Laboratory data

In the laboratory, K2S2 (melts with decomposition) shows a melting point of 520 °C.
In the laboratory, Au5Sn (after solid-state transition at 190 C) shows a melting point of 519 °C.
In the laboratory, P2S5 shows a melting point of 288 °C.
According to lab measurements, Fe (Armco iron, commercial purity) has a melting point of 1538 °C.
According to lab measurements, PbCl2 (orthorhombic) has a melting point of 501 °C.
According to lab measurements, CsBr (approximate) has a melting point of 636 °C.
In the laboratory, BaAl2Si2O8 (celsian) shows a melting point of 1780 °C.
According to lab measurements, TeCl4 (monoclinic) has a melting point of 224 °C.
In the laboratory, TiCu2 (incongruent, peritectic) shows a melting point of 890 °C.
According to lab measurements, Cr5B3 has a melting point of 1899 °C.
According to lab measurements, TiPd (congruent) has a melting point of 1400 °C.
In the laboratory, V shows a melting point of 1902 °C.
According to lab measurements, Mn3P2 (incongruent) has a melting point of 1090 °C.
In the laboratory, SiO2 shows a melting point of 1710 °C.
According to lab measurements, UO2 (approximate value) has a melting point of 2800 °C.
In the laboratory, K2Mn2(SO4)3 (congruent, approximate) shows a melting point of 850 °C.